Reported measurements

| composition | thermal conductivity [W/(cm K)], experimental |
|---|---|
| SiC (β) | 4.9 |
| Ag0.949Pd0.051 (polycrystal, annealed) | 2.2 |